For Li2BaSiSe4, $E_g$ = 2.47 eV. The conduction band of copper(I) selenide (Cu2Se) lies 1.2 eV above its valence band.